Values from experiment

composition	density (experimental) [g/cm³]
Na3AlF6 (cryolite, 298 K)	2.95
CuGaS2 (I-42d, chalcopyrite, 298 K)	4.38
Si3N4 (ceramic, average over several tests)	3.2
Al2SiO5 (Pnnm, andalusite, specific gravity relative to water)	3.2
CaHAsO4(H2O) (Pbcn, haidingerite)	2.95
NaI (cubic, 298 K)	3.667
Pb16Sb18S43 (playfairite, calculated from X-ray cell)	5.72
PbCl2	5.91
Mo2B (tetragonal, theoretical density from lattice)	9.23
Ag2Te (hessite)	8.5
KIO3 (291 K)	3.97
C (graphite, theoretical (X-ray) density)	2.26